AgAlSnSe₄ is a semiconductor with a band gap of about 1.85 eV. For K₂BaSnS₄, Eg = 3.09 eV.